Experimental results

compound & method & heat capacity [J/(mol K)] \\
\hline
Tb (298 K) & experiment & 27.3 \\
Pb & experiment & 28 \\
ZrSiO4 (zircon, 333 K) & experiment & 112 \\
V2O5 (powder, powder compressed into pellets, 289.5 K) & experiment & 125.1 \\
Y (column labelled Cv in source, 298 K) & experiment & 26.5 \\
Ca2V2O7 (296.03 K) & experiment & 208.8 \\
GaAs (300 K) & experiment & 46.6 \\
As (mean value, about room temperature to 100 C) & experiment & 25.4 \\
Cu0.55Ni0.45 (nominal 55Cu-45Ni alloy) & experiment & 24.1 \\
ZrO2 (α, 298 K) & experiment & 56.19 \\
CaF2 (fluorite, 273 K) & experiment & 66.3 \\
Gd3Ga5O12 (Nd-doped) & experiment & 384.8 \\
CuCl (298.15 K) & experiment & 52.53 \\
Fe2SiO4 (fayalite, 298.15 K) & experiment & 131.84 \\
Fe2O3 (301.23 K) & experiment & 104.5 \\
Ag (293 K) & experiment & 25.23 \\
Fe (Im-3m, α, 298.15 K) & experiment & 24.98 \\
K2SO4 (298 K) & experiment & 131 \\
Al2SiO5 (andalusite, 298.15 K) & experiment & 121.99 \\
Be (mean over range, 273 to 373 K) & experiment & 16.01 \\
Mg (293 K) & experiment & 24.2 \\
MgSO4(H2O)6 (C2/c, monoclinic, 298 K) & experiment & 348.1 \\
Cs2Se (powder, from fit to data measured from 310 K, 298.15 K) & experiment & 76 \\
Sn (273 K) & experiment & 26.2 \\